Measured properties

Experiments find that LaB6 (Pm-3m, CaB6 type, intraoctahedral, for B-B) has a bond length of 1.766 Å.
Experiment gives Cu60Zr40 (amorphous, for Zr-Zr) a bond length of 3.15 Å.
Experiments find that Cs3GaAs2 (P21/c, terminal As, for Ga-As) has a bond length of 2.343 Å.
Experiments find that Cs2(Co(H2O)6)3(HPO3)4 (C2/m, mean over the coordination polyhedron, for P-H) has a bond length of 1.397 Å.
Experiments find that Ag3SbS3 (for Sb-S) has a bond length of 2.45 Å.
Experiments find that Cs (cI2, for Cs-Cs, 298 K) has a bond length of 5.318 Å.
Experiment gives Y0.40Tm0.60NiO3 (P21/c, powder, monoclinic perovskite, shortest Ni-O, Ni2-O1, for Ni-O, 295 K) a bond length of 1.888 Å.
Experiments find that InP (F-43m, zincblende, for In-P) has a bond length of 2.53 Å.
Experiments find that MnFe2O4 (Fd-3m, spinel, octahedral site, 7% Mn on site, for Fe-O) has a bond length of 2.035 Å.
Experiment gives AlPO4 (average P-O bond length, for P-O) a bond length of 1.516 Å.
Experiments find that Y2O3 (Ia-3, cubic C-type (bixbyite), C2 site, shortest of three pairs, for Y-O) has a bond length of 2.243 Å.
Experiments find that ZnF2 (mean metal-anion distance, for Zn-F) has a bond length of 2.03 Å.